Reported measurements

- SiO2 (at 300 nm): refractive index (measured) 1.47
- CaAl2Si6O16(H2O)4 (at 589 nm, yugawaralite, type material, optically positive, least principal value): refractive index (measured) 1.496
- Na4P2O7(H2O)10 (at 671 nm, monoclinic, middle principal value): refractive index (measured) 1.4496
- Cu2(OH)3Cl (R-3, at 589 nm, paratacamite, in the basal plane): refractive index (measured) 1.843
- Al2O3 (at 589 nm, ruby, Cr-doped): refractive index (measured) 1.76
- SnO2 (film, at 300 nm, hydrolysis-deposited, approximate value): refractive index (measured) 2.2
- GaAs (mean value over 1.0-17 um): refractive index (measured) 3.3
- (NH4)2SO4 (Pnma, at 589 nm, mascagnite, middle principal value): refractive index (measured) 1.523
- CrPO4(H2O)6 (at 589 nm, middle principal value): refractive index (measured) 1.591
- SrO (long-wavelength limit, n infinity): refractive index (measured) 1.802
- Pt(NH3)2(NO2)Br (isomer with NH3 trans to NH3, least principal value): refractive index (measured) 1.778
- Si3N4 (amorphous, film, at 632.8 nm, LPCVD at 800 C): refractive index (measured) 2
- AgGaS2 (at 1064 nm, in the basal plane, 298 K): refractive index (measured) 2.4521
- LiNbO3 (at 632.8 nm, congruently melting composition, slightly Li-deficient, along c, 297.65 K): refractive index (measured) 2.2028
- Ba(UO2)2(PO4)2(H2O)8 (at 589 nm, uranocircite, artificial, made by base exchange from autunite, along c): refractive index (measured) 1.604
- Ca2Zn(AsO4)2(H2O)2 (at 589 nm, least principal value): refractive index (measured) 1.707